Measured properties

## C (Fd-3m, diamond, Type I, gem quality, 5% error, 135 K)
Measured results
thermal conductivity: 15.5 W/(cm K)